Experiment gives WC (P-6m2, hexagonal WC type) a Poisson's ratio of 0.22.
Experiments find that Co74Fe6B20 (amorphous, 298 K) has a Poisson's ratio of 0.32.
Experiments find that TmZn (polycrystal average from single-crystal constants, 300 K) has a Poisson's ratio of 0.27.
Experiment gives CrMnFeCoNi (fcc, 300 K) a Poisson's ratio of 0.265.
Experiments find that Ti (P63/mmc, alpha, hcp, commercially pure) has a Poisson's ratio of 0.33.
Experiment gives Mg2Al4Si5O18 (ceramic, cordierite, typical sintered body) a Poisson's ratio of 0.3.
Experiments find that NbC0.97 (ceramic, hot-pressed, corrected to zero porosity, 298 K) has a Poisson's ratio of 0.22.
Experiments find that Ce (γ, fcc, 298 K) has a Poisson's ratio of 0.248.
Experiment gives Ni (polycrystal, annealed, commercial purity) a Poisson's ratio of 0.31.
Experiment gives Al (polycrystal, 1145 commercial-purity, annealed, 298 K) a Poisson's ratio of 0.34.
Experiment gives Ni (polycrystal, hard) a Poisson's ratio of 0.31.
Experiment gives Ru (298 K) a Poisson's ratio of 0.3.
Experiments find that ZrC (cubic) has a Poisson's ratio of 0.19.
Experiment gives Ni (fcc) a Poisson's ratio of 0.28.
Experiments find that Pd80Si20 (amorphous, 293 K) has a Poisson's ratio of 0.416.
Experiments find that AlN (ceramic, typical sintered body) has a Poisson's ratio of 0.24.